ZrS2
Band gap: 1.68 eV

ZrSSe
Band gap: 1.46 eV